Reported measurements

compound, source, Curie temperature [K]
Mn5Ga8 (approximate), measured, 210
"Rh1.6Co0.4MnSn (Fm-3m, L2_1 Heusler)", measured, 590
Pr2(Co0.7Fe0.3)17, measured, 1090
"Ba6.6Eu1.4Cu16P30 (Pbcn, orthorhombic superstructure of type-I clathrate, ordering presumed ferromagnetic)", measured, 3.1